Reported measurements

By experiment, one obtains for GaN (HVPE bulk grown on sapphire, substrate removed, dislocation density about 1e6 cm-2, 298 K) a thermal conductivity of 265 W/(m K).
Measurements on Ti (commercial-purity titanium, 293 K) yield a thermal conductivity of 16.3 W/(m K).
By experiment, one obtains for Al (approximate) a thermal conductivity of 235 W/(m K).
Measurements on Fe (purest iron, 83 K) yield a thermal conductivity of 151 W/(m K).
By experiment, one obtains for ZnS (polycrystal, vapor deposited, 773 K) a thermal conductivity of 10 W/(m K).
By experiment, one obtains for SiC (n-type, 1e17 cm-3 N impurity, 300 K) a thermal conductivity of 490 W/(m K).
Measurements on SiC (CVD material, indicative value, 298 K) yield a thermal conductivity of 280 W/(m K).
By experiment, one obtains for Cu (293 K) a thermal conductivity of 393.5 W/(m K).